Laboratory data

| compound | Néel temperature [°C], experimental |
|---|---|
| FeBO3 (57Fe isotope, canted antiferromagnet) | 75.8 |
| Bi0.6La0.4FeO3 (powder) | 375 |
| Cr7S8 | -140 |